Laboratory data

| composition | thermal conductivity [W/(m K)], experimental |
|---|---|
| NiAl (approximate, 1273 K) | 75 |
| Al2O3 (sapphire, 60° orientation, 373 K) | 25 |
| U (high purity, 20 K) | 16 |
| BN (ceramic, hot-pressed, parallel orientation, 1273 K) | 12.3 |